- NaCl (at 0.01 MHz, 298 K): static permittivity (measured) 6.1
- Sr2.4Ca0.6Ti2O7 (ceramic, microwave frequency): static permittivity (measured) 58
- Ba4Sm9.3333Ti16.2Sn1.8O54 (ceramic, microwave frequency): static permittivity (measured) 68
- Nb2O5 (amorphous, ac value): static permittivity (measured) 41